{"formula": "MgCl2(H2O)6 (298 K)", "source": "lab-measured", "heat capacity [cal/(mol K)]": 75.3}
{"formula": "ScCl3 (298 K)", "source": "lab-measured", "heat capacity [cal/(mol K)]": 22.38}
{"formula": "UOCl2 (298 K)", "source": "lab-measured", "heat capacity [cal/(mol K)]": 22.64}
{"formula": "Al2(SO4)3(H2O)18 (mean over the range, 288 to 325 K)", "source": "lab-measured", "heat capacity [cal/(mol K)]": 235}
{"formula": "KBr (298 K)", "source": "lab-measured", "heat capacity [cal/(mol K)]": 12.52}
{"formula": "KCoF3 (298.15 K)", "source": "lab-measured", "heat capacity [cal/(mol K)]": 28.84}
{"formula": "Nd (α, 298 K)", "source": "lab-measured", "heat capacity [cal/(mol K)]": 6.552}
{"formula": "PbCO3 (298 K)", "source": "lab-measured", "heat capacity [cal/(mol K)]": 20.8}
{"formula": "Yb (Fm-3m, β, fcc)", "source": "lab-measured", "heat capacity [cal/(mol K)]": 6.16}
{"formula": "CeO2 (299 K)", "source": "lab-measured", "heat capacity [cal/(mol K)]": 15.79}
{"formula": "NaBH4 (298 K)", "source": "lab-measured", "heat capacity [cal/(mol K)]": 20.67}
{"formula": "Mn2SiO4 (298 K)", "source": "lab-measured", "heat capacity [cal/(mol K)]": 31.04}
{"formula": "Cu (constant pressure, 293 K)", "source": "lab-measured", "heat capacity [cal/(mol K)]": 5.8}
{"formula": "MgSO4 (298 K)", "source": "lab-measured", "heat capacity [cal/(mol K)]": 23.05}
{"formula": "Yb2(SO4)3 (mean over the temperature range, 273 to 373 K)", "source": "lab-measured", "heat capacity [cal/(mol K)]": 65.9}
{"formula": "PdTe (298 K)", "source": "lab-measured", "heat capacity [cal/(mol K)]": 12.23}